Experiment gives Ta2O5 (film) a refractive index of 2.1.
Experiments find that CaHPO4(H2O)2 (C2/c, at 589 nm, brushite, middle principal value) has a refractive index of 1.546.
Experiment gives MgCl2(H2O)6 (at 589 nm, bischofite, middle principal value) a refractive index of 1.505.
Experiment gives BaAl2O4(H2O) (at 589 nm) a refractive index of 1.644.